Measurements on Ca0.19Zr0.81O1.81 (Fm-3m, cubic fluorite, low-temperature regime, for O) yield a diffusion prefactor D0 of 0.021 cm²/s.

Measurements on CeO2 (for O, 1123 to 1423 K) yield a diffusion prefactor D0 of 0.00019 cm²/s.

By experiment, one obtains for Ti (polycrystal, β, first term (A1) of two-exponential fit, for Cr, 1243 to 1923 K) a diffusion prefactor D0 of 4.9 cm²/s.

By experiment, one obtains for Ge (below 750 C, for Cu) a diffusion prefactor D0 of 0.04 cm²/s.

Measurements on Al2O3 (α, intrinsic, for O, 1873 to 2073 K) yield a diffusion prefactor D0 of 1900 cm²/s.

By experiment, one obtains for Si (positive-vacancy component, scales with p/ni, for B) a diffusion prefactor D0 of 0.76 cm²/s.

Measurements on Al (for Ge, 674 to 926 K) yield a diffusion prefactor D0 of 0.48 cm²/s.

Measurements on Si3N4 (α, for Si) yield a diffusion prefactor D0 of 6.4e-10 cm²/s.

Measurements on Cu0.69Zn0.31 (α, for Zn) yield a diffusion prefactor D0 of 0.73 cm²/s.

By experiment, one obtains for Si (extrinsic, As surface concentration above 1e20 cm-3, for As, 973 to 1373 K) a diffusion prefactor D0 of 969 cm²/s.

Measurements on V (Im-3m, bcc, for O) yield a diffusion prefactor D0 of 0.019 cm²/s.

Measurements on CdTe (Te-saturated, for Te) yield a diffusion prefactor D0 of 0.00017 cm²/s.

Measurements on Ag0.56Au0.44 (for Ag) yield a diffusion prefactor D0 of 0.2 cm²/s.

By experiment, one obtains for Mg (for Mg, along c, 773 to 903 K) a diffusion prefactor D0 of 1.8 cm²/s.

By experiment, one obtains for Fe (bcc, for Fe) a diffusion prefactor D0 of 2.8 cm²/s.

Measurements on NaCl (intrinsic range, for Cs) yield a diffusion prefactor D0 of 162 cm²/s.

By experiment, one obtains for Cu0.82Sn0.18 (polycrystal, γ, for Sn, 873 to 998 K) a diffusion prefactor D0 of 0.33 cm²/s.

By experiment, one obtains for Ta (chemical diffusion, for C, 463 to 2953 K) a diffusion prefactor D0 of 0.0067 cm²/s.

Measurements on KCl (above 670 K, for Ar) yield a diffusion prefactor D0 of 0.00079 cm²/s.

By experiment, one obtains for Si (low doping concentration, for Al) a diffusion prefactor D0 of 4.7 cm²/s.

By experiment, one obtains for InP (F-43m, zincblende, for P, 1176 to 1283 K) a diffusion prefactor D0 of 7e+10 cm²/s.

Measurements on GaP (for Mn, 1223 to 1403 K) yield a diffusion prefactor D0 of 1.1e-06 cm²/s.

By experiment, one obtains for UO2 (polycrystal, for Th, 1473 to 1773 K) a diffusion prefactor D0 of 0.16 cm²/s.

Measurements on Cu (for Ni, 1015 to 1349 K) yield a diffusion prefactor D0 of 2.7 cm²/s.